Experiments find that V3Sn (Pm-3n, Cr3Si type) has a superconducting temperature of 3.7 K.
Experiment gives Mo77Ge23 (Pm-3n, A15) a superconducting temperature of 1.8 K.
Experiment gives DyBa2Cu3O7 (Dy-123) a superconducting temperature of 95 K.
Experiments find that Nb0.8Hf0.2 has a superconducting temperature of 10 K.
Experiments find that Ti10Zr40Nb50 (polycrystal, cold-worked wire, aged at 700 C, possibly precipitated) has a superconducting temperature of 10.3 K.
Experiment gives Tl0.64K0.36Fe1.83Se2 (I4/mmm, ThCr2Si2 type, resistive midpoint; zero resistivity at 30 K) a superconducting temperature of 31.1 K.
Experiments find that KC8 (stage-1 graphite intercalation compound, approximate value) has a superconducting temperature of 0.14 K.
Experiments find that Nb3Sn (Pm-3n, A15) has a superconducting temperature of 17.9 K.
Experiment gives Zr3Au (Pm-3n, A15) a superconducting temperature of 0.9 K.
Experiments find that NbNi2Sn (Heusler) has a superconducting temperature of 2.9 K.
Experiment gives TlBa2Ca3Cu4O11 (tetragonal, approximate value) a superconducting temperature of 108 K.
Experiment gives InMg3 (Pm-3m, AuCu3 type) a superconducting temperature of 2.2 K.
Experiment gives Mo5.25Ta0.75Te8 (R-3, hR15) a superconducting temperature of 1.7 K.
Experiment gives YBa2Cu3O6.6 (plateau value) a superconducting temperature of 60 K.
Experiments find that HgBa2Ca2Cu3O8 (film, Hg-1223, onset, c-axis film on SrTiO3, oxygen annealed) has a superconducting temperature of 133 K.
Experiment gives LaBaSrCu3O6.97 (tetragonal) a superconducting temperature of 45 K.
Experiments find that Rh17S15 has a superconducting temperature of 5.8 K.
Experiment gives KHgC8 (stage 2) a superconducting temperature of 1.9 K.
Experiment gives Ta0.98Fe0.02S2 (1T, approximate) a superconducting temperature of 3 K.
Experiment gives YBa2Cu3O7 (film, transition midpoint, 300 nm film on LiNbO3) a superconducting temperature of 87 K.
Experiment gives SiNb3 (PTi3 type) a superconducting temperature of 0.3 K.
Experiments find that HfNbReTiZr (Im-3m, bcc) has a superconducting temperature of 5.3 K.
Experiments find that URu2Si2 has a superconducting temperature of 1.3 K.
Experiment gives LaIr3 a superconducting temperature of 2.46 K.